Experimental results

composition, source, monoclinic angle β [°]
VO(OH)2 (duttonite), lab-measured, 90.67
Tl2Pb48As82S172 (hendekasartorite), lab-measured, 99.034
NaAlSi2O6 (jadeite), lab-measured, 107.43
(UO2)4Cl2O2(OH)2(H2O)10, lab-measured, 105.8
K2H2P2O7(H2O)0.5, lab-measured, 120.7
"MnCr2S4 (monoclinic high-pressure, cation-deficient NiAs type, quenched from 65 kbar)", lab-measured, 90.94
(NH4)4NpF8, lab-measured, 121.14
Pr2(SO4)3(H2O)5, lab-measured, 100.48
"Ca2ZnGe2O7 (low-temperature polymorph, melilite stacking variant, average structure of incommensurate phase)", lab-measured, 89.47
"Mg2Al4SiO10 (sapphirine, 298 K)", lab-measured, 125.33
Ga2O3 (β), lab-measured, 103.83
FeWO4, lab-measured, 90.08
PbAs2S4 (sartorite), lab-measured, 90
CuNa2(PO3)4, lab-measured, 95.62
"NaCr(SiO3)2 (ureyite, diopside type)", lab-measured, 107.44
Fe3(PO4)2(H2O)8 (vivianite), lab-measured, 104.3
Ca2Fe0.050Al0.050Si0.90O3.950 (β-Ca2SiO4 type), lab-measured, 94.19
"MgAlPO5 (α, monoclinic, 298 K)", lab-measured, 98.34
"Ga2O3 (β, approximate)", lab-measured, 104
Ca2Al4Si12O32(H2O)8 (yugawaralite), lab-measured, 110.5
"BaAl2Si6O16(H2O)5 (Ba analog of brewsterite, natural, New York, minor Sr)", lab-measured, 94.47
PbTiS3 (monoclinic), lab-measured, 95.24
"Hg1.24TiS2 (monoclinic, incommensurate (3+1)-dimensional layered)", lab-measured, 102.33
"HfS3 (ZrSe3 type, variant A)", lab-measured, 97.38